{"formula": "HF (solid)", "source": "experimental", "melting point [K]": 189}
{"formula": "Cu (A1)", "source": "experimental", "melting point [K]": 1356}
{"formula": "CoAl (cubic, melting or decomposition, not distinguished)", "source": "experimental", "melting point [K]": 1900}
{"formula": "Hf (bcc)", "source": "experimental", "melting point [K]": 2506}
{"formula": "SeO2 (above the 1 atm sublimation point of 601 K)", "source": "experimental", "melting point [K]": 613}
{"formula": "TlSe (I4/mcm, tetragonal)", "source": "experimental", "melting point [K]": 623}
{"formula": "SbBr3 (rhombic)", "source": "experimental", "melting point [K]": 369.8}
{"formula": "K2W6O19 (incongruent)", "source": "experimental", "melting point [K]": 1237}
{"formula": "Ar (solid, triple point)", "source": "experimental", "melting point [K]": 83.82}
{"formula": "Rb2MgCl4", "source": "experimental", "melting point [K]": 740}
{"formula": "Al2O3 (corundum)", "source": "experimental", "melting point [K]": 2330}
{"formula": "Si (Fd-3m, diamond)", "source": "experimental", "melting point [K]": 1687}